Values from experiment

Experiment gives Si (amorphous, film, hydrogenated (a-Si:H)) an optical gap of 1.75 eV. Experiments find that As2S3 (amorphous, Tauc gap, 298 K) has an optical gap of 2.36 eV. Experiments find that Fe2O3 (α, approximate) has an optical gap of 2.0 eV. Experiments find that Se (amorphous, film, PECVD, as-deposited, contains hydrogen, Tauc plot) has an optical gap of 1.94 eV. Experiment gives In2Te3 (β, optical, 300 K) an optical gap of 1.03 eV. Experiments find that CoP3 (Im-3, skutterudite, optical measurements) has an optical gap of 0.45 eV. Experiments find that AlN (film, direct, sputtered at 60% nitrogen, Tauc plot, 298 K) has an optical gap of 5.63 eV. Experiments find that ZnO (film, Al-doped, sputtered in Ar at 200 C, Tauc plot, 298 K) has an optical gap of 3.31 eV. Experiments find that GaAs (amorphous, film, Tauc gap, annealed, 298 K) has an optical gap of 0.61 eV. Experiment gives CdS (300 K) an optical gap of 2.4 eV. Experiment gives Ga2O3 (film, β, conductive film, direct-allowed extrapolation, (αhν)^2 plot) an optical gap of 4.9 eV. Experiments find that SnSe (approximate value, absorption spectroscopy) has an optical gap of 0.9 eV. Experiment gives CdS (film, hexagonal, direct; as-grown chemical bath film, 16 nm grains, gap raised by quantum confinement, optical absorption) an optical gap of 2.58 eV. Experiment gives Sb2Se3 (film, deposited at 500 C substrate temperature, transmission and reflection spectra) an optical gap of 1.16 eV. Experiments find that ZnO (film, doped with 5% Al) has an optical gap of 3.38 eV. Experiment gives CdS (film, chemical bath deposited on glass, as-grown, optical transmission) an optical gap of 2.4 eV. Experiment gives UO2 (Fm-3m, fluorite, approximate value) an optical gap of 2.0 eV. Experiment gives KH3(SeO3)2 (approximate value, optical absorption edge, 298 K) an optical gap of 4.9 eV. Experiments find that BiOCl (powder, indirect, diffuse reflectance Tauc plot, 298 K) has an optical gap of 3.37 eV. Experiments find that As2Se3 (amorphous, photon energy where absorption coefficient is 100 cm-1, optical absorption, 300 K) has an optical gap of 1.64 eV. Experiments find that Cu2ZnSn(S0.68Se0.32)4 (film, kesterite, solar cell absorber, S/(S+Se) ratio by EDS, external quantum efficiency) has an optical gap of 1.4 eV. Experiments find that SnO (film, ultrathin 2D film printed from liquid metal, Tauc plot) has an optical gap of 3.7 eV. Experiments find that CuInSe2 (film, spray pyrolysis film, high resistance, optical transmission) has an optical gap of 1.02 eV. Experiment gives Bi2O3 (film, direct Tauc plot; sputtered at 200 W, annealed at 300 C in air, 1184.3 nm thick, Tauc plot) an optical gap of 2.65 eV. Experiments find that TiO2 (P42/mnm, rutile, indirect edge, E parallel and perpendicular to c, optical absorption edge, 298 K) has an optical gap of 3.1 eV. Experiment gives Sb2Se3 (film, SILAR-grown film, 3 nm grains) an optical gap of 1.3 eV. Experiments find that CuGaSe2 (300 K) has an optical gap of 1.72 eV. Experiments find that SnO2 (film, approximate, varies with free electron concentration) has an optical gap of 3.7 eV. Experiment gives HfTiO4 (film, orthorhombic, nanocrystalline sputtered film, allowed indirect transition, optical transmission) an optical gap of 3.42 eV. Experiments find that Sb2Se3 (film, antimonselite, orthorhombic, 15 nm thick film, optical absorption) has an optical gap of 1.3 eV. Experiment gives Si (amorphous, film, CVD film, no detectable bonded hydrogen, optical absorption) an optical gap of 1.45 eV. Experiment gives GaN (film, transmission edge, undoped control sample, optical transmission, 300 K) an optical gap of 3.4 eV.